formula & method & static permittivity \\
\hline
LiYW2O8 (ceramic, microwave frequency) & experiment & 15 \\
BN (polycrystal, hexagonal, BN ceramic, at 10 kHz, 293 K) & experiment & 4.4 \\
SiO2 (quartz, approximate, along c, 298 K) & experiment & 4.3 \\
Al2O3 (R-3c, corundum, possibly at 500 C) & experiment & 9.8 \\
Al2O3 (film, ALD film between oxide layers) & experiment & 8 \\
KI (temperature doubtful, printed as about 20 K) & experiment & 5.1 \\
BaTiO3 (tetragonal perovskite, approximate, along polar axis, along c, 298 K) & experiment & 160 \\
BeO (ceramic, at 10 GHz, 99.5% purity, 573 K) & experiment & 6.7 \\
Ca2Ti2O6 (Fd-3m, film, pyrochlore, approximate, roughly constant up to 700 K, 298 K) & experiment & 100 \\
NH4Cl (solid) & experiment & 7.2 \\
(Bi0.98Na0.755K0.15Li0.075)0.5Ba0.02TiO3 (at 1 kHz) & experiment & 1040 \\
Ca4MgNb4TiO17 (ceramic, microwave frequency) & experiment & 41 \\